Laboratory data

[measured] Co2VSn (Fm-3m, L2_1 Heusler): saturation moment per atom = 0.3 μB
[measured] GdMn2Ge2 (I4/mmm, ThCr2Si2 type, at 120 kOe, 4.2 K): saturation moment per atom = 0.72 μB